Measured properties

composition & method & cohesive energy [kcal/mol] \\
\hline
Be (enthalpy of atomisation at 298 K, not 0 K, 298 K) & experiment & 76.63 \\
In (enthalpy of formation of gaseous atoms at 298 K, 298 K) & experiment & 58 \\
Sn (enthalpy of atomisation at 298 K, 298 K) & experiment & 72.2 \\
Eu (heat of sublimation at 298 K, 298 K) & experiment & 42.5 \\